formula	core-level binding energy (experimental) [eV]
Cr2O3 (1s, for O)	531